Experimental results

When Tl (at STP) is measured, the density is 11.85 g/cm³.
Researchers measured LiTaO3 (congruent, 48.5% Li/(Li+Ta), bulk) and found that its density is 7.465 g/cm³.
Researchers measured Ni(ClO3)2(H2O)6 (298 K) and found that its density is 2.07 g/cm³.
Researchers measured MgB3O3(OH)5(H2O)5 (kurnakovite, specific gravity of mineral) and found that its density is 1.85 g/cm³.
Researchers measured BiOCl (described as white, amorphous, 288 K) and found that its density is 7.72 g/cm³.
Researchers measured Sm2O3 (monoclinic) and found that its density is 7.43 g/cm³.
When Cd(NH4)2(SO4)2(H2O)6 (monoclinic, 293 K) is measured, the density is 2.061 g/cm³.
When Ti3O5 (monoclinic) is measured, the density is 4.24 g/cm³.
Researchers measured MnGaF5(H2O)7 (orthorhombic) and found that its density is 2.22 g/cm³.
Researchers measured Cs4Ge4S10(H2O)4 (monoclinic, calculated from X-ray cell) and found that its density is 3.128 g/cm³.
When MgCrO4(H2O)5 (P-1) is measured, the density is 1.954 g/cm³.
Researchers measured Ti (commercially pure, 298 K) and found that its density is 4.5 g/cm³.
Researchers measured KAlSi2O6 (I41/a, leucite (low-temperature form)) and found that its density is 2.46 g/cm³.
When FNO (solid) is measured, the density is 1.719 g/cm³.
Researchers measured HoLiF4 (I41/a, scheelite) and found that its density is 5.72 g/cm³.
Researchers measured CaCO3 (calcite, printed as specific gravity) and found that its density is 2.71 g/cm³.
Researchers measured Zr0.85Ca0.15O1.85 (Fm-3m, fluorite, solid solution formed at 1600 C) and found that its density is 5.477 g/cm³.
When SnSb (Fm-3m, B1) is measured, the density is 6.94 g/cm³.
When Ca(Fe0.5Mo0.5)O3 (perovskite-type) is measured, the density is 4.699 g/cm³.
When Ca(UO2)2(PO4)2(H2O)10.5 (autunite, natural mineral, 0.26 wt% MgO, 19.60 wt% water, specific gravity) is measured, the density is 3.198 g/cm³.
When Cr3S4 is measured, the density is 4.16 g/cm³.
Researchers measured Na6Mg(SO4)4 (vanthoffite) and found that its density is 2.673 g/cm³.
Researchers measured KN3 (I4/mcm, tetragonal, F5_2) and found that its density is 2.038 g/cm³.
Researchers measured KNaAl2Si6O16 (anorthoclase) and found that its density is 2.58 g/cm³.